Experiments find that ZnS (P63mc, wurtzite 2H, synthetic) has a unit cell of a = 3.82 Å, c = 6.26 Å.